Measured properties

formula & method & bulk modulus [GPa] \\
\hline
NaCl (from experimental elastic constants) & experiment & 24.73 \\